Experimental results

Experiment gives BeO (P63mc, bromellite) a highest zone-centre phonon of 1097 cm⁻¹. Experiments find that BaTiO3 (tetragonal perovskite, LO, A1 mode) has a highest zone-centre phonon of 729 cm⁻¹.